Values from experiment

Experiment gives ZnS (P63mc, wurtzite, average over directions, 300 K) a static permittivity of 9.6.
Experiment gives PbZr0.9Ti0.1O3 (film, epitaxial, sputtered, on Pt on sapphire, along [111]) a static permittivity of 350.
Experiments find that Al2O3 (ceramic, at 1 MHz, 99.5% purity, 298 K) has a static permittivity of 10.
Experiments find that NaBr (Fm-3m, NaCl structure, at 1 kHz, 300 K) has a static permittivity of 6.4.
Experiments find that AlN (ceramic, at 1 MHz, 298 K) has a static permittivity of 8.6.
Experiment gives SmAlO3 (at microwave frequency) a static permittivity of 20.
Experiments find that Ca3Ti2O7 (ceramic, at 2.69 GHz) has a static permittivity of 46.
Experiment gives CsH3(SeO3)2 (at 100 kHz, along x2, 273 K) a static permittivity of 63.
Experiment gives Sr0.5Ba0.5Nb2O6 (constant strain (clamped), along polar axis, along c) a static permittivity of 286.
Experiment gives Li3(Mg0.95Ca0.05)2NbO6 (ceramic, at microwave frequency) a static permittivity of 16.
Experiments find that Pb(Mg0.3333Nb0.6667)0.67Ti0.33O3 (rhombohedral perovskite, 3m, single-domain, constant stress, perpendicular to polarization, in the basal plane, 298 K) has a static permittivity of 3950.
Experiments find that SiO2 (amorphous, at TDR (RF) frequencies, 298 K) has a static permittivity of 3.9.
Experiment gives PbCl2 (298 K) a static permittivity of 32.
Experiments find that CaSiO3 (ceramic, wollastonite, at 1 MHz) has a static permittivity of 6.6.
Experiments find that Pb0.4Ca0.6(Fe0.5Nb0.5)0.99Zr0.01O3 (ceramic, at 4.2 GHz) has a static permittivity of 69.
Experiments find that SnO2 (at 10 kHz to 10 GHz, in the basal plane, 298 K) has a static permittivity of 14.
Experiment gives Ba(Gd0.3Bi0.2Nb0.5)O3 (ceramic, at microwave frequency) a static permittivity of 48.
Experiment gives SiO2 (quartz, along c, 298 K) a static permittivity of 4.5.
Experiment gives TiO2 (P42/mnm, rutile, at 10^4-10^6 Hz, along c) a static permittivity of 170.
Experiment gives MgWO4 (tensor component 11, at 5-500 kHz, along a, 298 K) a static permittivity of 18.
Experiments find that ZnO (constant stress (unclamped), along c) has a static permittivity of 13.
Experiment gives CaLi0.175Nb0.525Ti0.3O3 (ceramic, microwave frequency) a static permittivity of 44.
Experiments find that GaP (F-43m, 6e+16 carriers per cm³, zincblende, 80 K) has a static permittivity of 11.
Experiments find that Pb3MgNb2O9 (bulk, approximate value, 298 K) has a static permittivity of 10000.